composition & method & Curie temperature [K] \\
\hline
Cd0.3Fe1.7SnS4 & experiment & 202 \\
MnSi (bulk, helical magnetic order) & experiment & 29.5 \\
Mn5Ga8 (bulk, approximate) & experiment & 210 \\
MnFe2O4 (Fd-3m, film, spinel, nanocrystalline film, about 700 nm thick) & experiment & 581 \\